Experimental results

[measured] KBr0.385I0.615 (Fm-3m, rock salt, Hill average of single-crystal constants, 300 K): shear modulus = 6.54 GPa
[measured] SiO2 (amorphous, annealed glass, 298 K): shear modulus = 31.26 GPa
[measured] TiO2 (ceramic, sintered, density 4.0 g/cm3): shear modulus = 90 GPa
[measured] Al2O3 (298 K): shear modulus = 150 GPa
[measured] SiC (ceramic, α, extrapolated to zero porosity): shear modulus = 191 GPa
[measured] Al (with 0.5% Fe, 0.4% Cu): shear modulus = 26.7 GPa
[measured] Ni (293 K): shear modulus = 78.5 GPa
[measured] CaMgSi2O6 (diopside, average over crystal directions, 298 K): shear modulus = 63.7 GPa
[measured] InAs (F-43m): shear modulus = 28 GPa
[measured] NbC (polycrystal, C/Nb 0.97, extrapolated to zero porosity, 298 K): shear modulus = 214 GPa
[measured] SiO2 (ceramic, trigonal, polycrystal average computed from measured single-crystal data, 293 K): shear modulus = 44 GPa
[measured] LiH (polycrystal, 6Li isotope, 298 K): shear modulus = 35.9 GPa
[measured] Al65Cu20Fe15 (icosahedral quasicrystal, 298 K): shear modulus = 68.1 GPa
[measured] Pt (293 K): shear modulus = 58.8 GPa
[measured] Pt (polycrystal): shear modulus = 60.4 GPa
[measured] Mg2Si2O6 (enstatite): shear modulus = 74.9 GPa